- (NH4)2FeCl5(H2O) (relative to Fe metal at room temperature, for Fe, 77 K): isomer shift (experimental) 0.54 mm/s
- Gd3Fe62B14 (relative to alpha-Fe, subspectrum Fe3, site not assigned, for Fe, 300 K): isomer shift (experimental) 0.04 mm/s